ZnS (at 1400 nm, uniaxial crystal, in the basal plane) | measured | refractive index 2.3
Pb (Fm-3m, at 589 nm, fcc) | measured | refractive index 2
BeAl2O4 (at 700 nm, alexandrite, Cr-doped (alexandrite), along a) | measured | refractive index 1.7
Mn (at 589 nm) | measured | refractive index 2.4